Experimental results

Q: What refractive index has been measured for Li2SiO3 (at 589 nm, orthorhombic, greatest principal value)?
A: 1.6.

Q: What refractive index has been measured for Si (at 1550 nm)?
A: 3.5.

Q: What refractive index has been measured for LiYF4 (high-frequency electronic limit, n infinity, in the basal plane)?
A: 1.4.

Task: give the experimental result for Ta2O5 (amorphous, film, at 500 nm, ion-beam sputtered, annealed at 100 C).
Answer: refractive index 2.1

Task: give the experimental result for Na6(SO4)2CO3 (Pmmn, at 589 nm, burkeite, middle principal value).
Answer: refractive index 1.5

Task: give the experimental result for NiCO3(H2O)6 (C2/c, at 589 nm, hellyerite, middle principal value).
Answer: refractive index 1.5

Task: give the experimental result for Ag3AsS3 (at 633 nm, along c).
Answer: refractive index 2.7

Task: give the experimental result for Fe3O4 (at 577.5 nm).
Answer: refractive index 2.3

Q: What refractive index has been measured for PbSe?
A: 4.7.

Task: give the experimental result for LiH2PO3 (at 1060 nm, least principal value).
Answer: refractive index 1.6